## K2Na5Fe15(PO4)12(OH)2 (arrojadite, Fe2+, M2 site, 16% area, natural mineral, for Fe, 298 K)
Measured results
quadrupole splitting: 3.08 mm/s

## MgF2 (P42/mnm, rutile, dilute Fe2+ impurity from 57Co decay, for Fe, 295 K)
Measured results
quadrupole splitting: 2.82 mm/s